| formula | density [kg/m³], measured |
|---|---|
| AmN (298 K) | 13620 |